E_g(nickel(II) chloride) = 4.7 eV.

Ni12P5 is a metal, with no energy gap.